Values from experiment

When Th (polycrystal, α, for Pa, 1043 to 1183 K) is measured, the diffusion prefactor D0 is 126 cm²/s.

When InAs (for Se, 873 to 1173 K) is measured, the diffusion prefactor D0 is 13 cm²/s.

Researchers measured ZnCr2O4 (for Zn) and found that its diffusion prefactor D0 is 60 cm²/s.

Researchers measured W (for P, 2153 to 2453 K) and found that its diffusion prefactor D0 is 27 cm²/s.